{"formula": "CrN0.997", "source": "lab-measured", "Néel temperature [K]": 286}
{"formula": "Sr2MnO4 (K2NiF4 type)", "source": "lab-measured", "Néel temperature [K]": 170}
{"formula": "BaFeO2F (perovskite, approximate)", "source": "lab-measured", "Néel temperature [K]": 645}
{"formula": "GdNiO3 (perovskite)", "source": "lab-measured", "Néel temperature [K]": 185}
{"formula": "Cr0.947Co0.053", "source": "lab-measured", "Néel temperature [K]": 297}
{"formula": "Sr2.5Ca11.5Cu24O41", "source": "lab-measured", "Néel temperature [K]": 2.1}
{"formula": "KMnF3", "source": "lab-measured", "Néel temperature [K]": 87.9}
{"formula": "CsNiF3", "source": "lab-measured", "Néel temperature [K]": 2.613}